Values from experiment

FeSe0.5Te0.5 (tetragonal, onset) | lab-measured | superconducting temperature 12.5 K
Tc (P63/mmc, hcp) | lab-measured | superconducting temperature 7.7 K